Measurements on Dy3Co11B4 (P6/mmm, Ce3Co11B4 type, 298 K) yield a unit cell of a = 5.043 Å.

Measurements on Ca11GaSb9 (orthorhombic, 130 K) yield a unit cell of a = 11.805 Å, b = 12.463 Å, c = 16.651 Å.